Experiments find that C (graphite-2H, along c, 298 K) has a Young's modulus of 36.364 GPa.
Experiments find that Al2O3 (approximate average value, 298 K) has a Young's modulus of 415 GPa.
Experiments find that Al (fcc, 298 K) has a Young's modulus of 69 GPa.
Experiments find that Mg (polycrystal, 99.98% Mg, heat treated) has a Young's modulus of 45 GPa.
Experiments find that Al2O3 (ceramic, 99.5% alumina, specific gravity 3.89) has a Young's modulus of 372 GPa.
Experiment gives C (Fd-3m, diamond, along [110]) a Young's modulus of 1160 GPa.
Experiments find that Ta2Be17 (266 K) has a Young's modulus of 310 GPa.
Experiments find that Zr2WP2O12 (ceramic, about 97% dense, sintered with MgO additive) has a Young's modulus of 74 GPa.
Experiments find that Y2O3 (ceramic) has a Young's modulus of 165 GPa.
Experiment gives SiC (F-43m, film, 3C, 3 um epitaxial film on Si(100), 50 nm peak indentation depth, 298 K) a Young's modulus of 395 GPa.
Experiments find that MoB (α, 298 K) has a Young's modulus of 345 GPa.
Experiment gives Ho (P63/mmc, hcp) a Young's modulus of 68.4 GPa.
Experiment gives UO2 (293 K) a Young's modulus of 181.43 GPa.
Experiments find that SiC (bulk material, not whisker) has a Young's modulus of 450 GPa.
Experiment gives Bi0.5Sb1.5Te3 (zone melted, textured, along normal to zone-melting direction) a Young's modulus of 44 GPa.
Experiment gives SiC (film, polycrystalline LPCVD film, 200 nm thick) a Young's modulus of 400 GPa.